| composition | density [g/cm³], measured |
|---|---|
| K2HgSnSe4 (tetragonal, calculated from X-ray cell) | 5.237 |
| Na2(UO2)SiO4 (I41/acd) | 4.85 |
| Pb5(VO4)3Cl (vanadinite) | 6.86 |
| NiBe | 6.252 |
| SrF2 (260 K) | 4.286 |
| Mn3Al2(SiO4)3 (Ia-3d, garnet, specific gravity) | 4.19 |
| Cs2GeTe4 (orthorhombic, X-ray density from lattice parameters) | 5.06 |
| Cu2Mg2(PO4)2(OH)2(H2O)5 (nissonite) | 2.73 |
| Ag3Sb (Pmm2, dyscrasite, measured specific gravity) | 9.71 |
| CaSO4(H2O)2 (C2/c, gypsum, specific gravity) | 2.3 |
| NiSi2 (Fm-3m, cubic) | 4.89 |
| Ca3Cr2(SiO4)3 (Ia-3d, uvarovite (garnet)) | 3.83 |
| Ni(OH)2 (P-3m1, β) | 3.946 |
| Se (trigonal) | 4.8 |
| NbN0.75 (γ, distorted tetragonal) | 8.32 |
| Ni(NH4)2(SO4)2(H2O)6 (given as specific gravity) | 1.923 |